Laboratory data

- Mg3N2 (Ia-3, anti-bixbyite): band gap (experimental) 2.8 eV
- Cu2O (0 K): band gap (experimental) 2.0 eV
- Ir3Si5 (P21/c, monoclinic, electrical measurements): band gap (experimental) 1.2 eV
- NdTe2: band gap (experimental) 0.48 eV
- BN (hexagonal, approximate, pristine sheet): band gap (experimental) 5.9 eV
- TlBr: band gap (experimental) 2.5 eV
- Li2In2GeSe6 (Cc): band gap (experimental) 2.3 eV
- ZnSe (direct, 298 K): band gap (experimental) 2.58 eV
- WS2 (bulk, 298 K): band gap (experimental) 1.35 eV
- NaBa2SnS4Cl (tetragonal): band gap (experimental) 2.28 eV
- Y2O3 (cubic): band gap (experimental) 5.6 eV
- AgGaGe4S10 (orthorhombic, after annealing): band gap (experimental) 2.92 eV
- CdGa2S4 (indirect; nature of gap disputed, absorption, 298 K): band gap (experimental) 3.05 eV
- BeSe (adamantine, 300 K): band gap (experimental) 4.3 eV
- AgInTe2 (bulk): band gap (experimental) 1.0 eV
- CuInSe2 (chalcopyrite, direct, 77 K): band gap (experimental) 1.04 eV
- HfSe2: band gap (experimental) 1.13 eV
- InSb (direct): band gap (experimental) 0.24 eV
- LiInSe2 (light polarised E parallel b, along b, 298 K): band gap (experimental) 2.86 eV
- AlN: band gap (experimental) 6.24 eV
- InP (approximate value): band gap (experimental) 1.34 eV
- InAs (gap at the Γ point): band gap (experimental) 0.36 eV
- AlAs (minimum gap): band gap (experimental) 2.14 eV
- InSb (direct, 0 K): band gap (experimental) 0.23 eV
- Al0.68In0.32As (at direct-indirect crossover composition): band gap (experimental) 2.05 eV
- In2Te3 (α, 298 K): band gap (experimental) 1.1 eV
- Gd2O3 (Ia-3, bixbyite): band gap (experimental) 5.3 eV
- KTaO3 (interband Faraday rotation, 296 K): band gap (experimental) 3.77 eV
- VO2 (300 K): band gap (experimental) 0.65 eV
- WSe2 (approximate): band gap (experimental) 1.1 eV
- ZnSe (F-43m, sphalerite, at Γ): band gap (experimental) 2.58 eV
- Bi2Ti2O7 (pyrochlore, approximate): band gap (experimental) 2.8 eV